Reported measurements

- NaCl (saturation value, fully associated complexes, for Cd, 548 to 773 K): diffusion prefactor D0 (lab-measured) 0.0206 cm²/s